According to lab measurements, La78Ni22 (amorphous, liquid-quenched) has a superconducting temperature of 3 K.
In the laboratory, La1.8Sr0.2CuO4 (I4/mmm) shows a superconducting temperature of 36 K.
In the laboratory, Rb3C60 (cubic) shows a superconducting temperature of 28 K.
According to lab measurements, MoWC2 (polycrystal, hexagonal) has a superconducting temperature of 6.8 K.